## MgFe(SO4)2(OH)(H2O)7 (P21/c, at 589 nm, botryogen, least principal value)
Measured results
refractive index: 1.5

## KIO4 (at 589 nm, along c, 298 K)
Measured results
refractive index: 1.7

## NH4I (Fm-3m, at 589 nm, 293 K)
Measured results
refractive index: 1.7

## ZnS (P63mc, at 625 nm, wurtzite, in the basal plane)
Measured results
refractive index: 2.4

## Tl2Mn(SO4)2(H2O)6 (P21/c, at 656.3 nm, schönite type, greatest principal value, 298 K)
Measured results
refractive index: 1.6

## Al2O3 (at 700 nm, α (sapphire), grown by heat exchanger method, along c)
Measured results
refractive index: 1.8

## GaAs (at 540 nm, 300 K)
Measured results
refractive index: 4.1

## CdS (300 K)
Measured results
refractive index: 2.3

## EuSiO3 (at 589 nm, along c)
Measured results
refractive index: 1.8

## LiNbO3 (R3c, at 1600 nm, 0.5 wt% MgO added, in the basal plane, 298 K)
Measured results
refractive index: 2.2

## TiO2 (I41/amd, anatase, mean index)
Measured results
refractive index: 2.6

## CaMn(BeOH)2Si5O13(H2O)2 (at 589 nm, chiavennite, natural, Italy, least principal value)
Measured results
refractive index: 1.6

## NaHSO4 (at 589 nm, triclinic, least principal value)
Measured results
refractive index: 1.4

## Y2(SO4)3(H2O)8 (at 589 nm, least principal value)
Measured results
refractive index: 1.5

## CaCl2 (at 589 nm, middle principal value)
Measured results
refractive index: 1.6

## Co (at 563.5 nm, in the basal plane)
Measured results
refractive index: 2